Experimental results

[experimental] FeMoO4: melting point = 1070 °C
[experimental] Fe2B (I4/mcm, CuAl2 type): melting point = 1400 °C
[experimental] CaSiO3 (α): melting point = 1540 °C
[experimental] I: melting point = 113 °C
[experimental] Sn4As3: melting point = 605 °C
[experimental] LuCl3: melting point = 904 °C
[experimental] Ti8Al22Fe3 (Pm-3m, T3, Cu3Au type, congruent, approximate composition): melting point = 1330 °C
[experimental] MgAl2O4: melting point = 2140 °C